Experimental results

[experimental] Cu (800 K): thermal conductivity = 371 W/(m K)
[experimental] Nb (600 K): thermal conductivity = 58 W/(m K)
[experimental] SiO2 (quartz, along c, 273 K): thermal conductivity = 11.4 W/(m K)
[experimental] Pu (400 K): thermal conductivity = 9.6 W/(m K)
[experimental] ZnTe (lattice part): thermal conductivity = 14.2 W/(m K)
[experimental] Zr (hexagonal, 298 K): thermal conductivity = 22.7 W/(m K)
[experimental] U (298 K): thermal conductivity = 29.4 W/(m K)
[experimental] ZrC (ceramic, 298 K): thermal conductivity = 20.4 W/(m K)